According to lab measurements, FeP (298 K) has a formation enthalpy of -29 kcal/mol. According to lab measurements, BaBr2 has a formation enthalpy of -174 kcal/mol. According to lab measurements, MoO2 (291 K) has a formation enthalpy of -130 kcal/mol. According to lab measurements, Fe2(SO4)3 (298 K) has a formation enthalpy of -617 kcal/mol.